Laboratory data

Ge (at 413 nm, bulk sample) | measured | extinction coefficient 1.88
Au (at 750 nm) | measured | extinction coefficient 4.42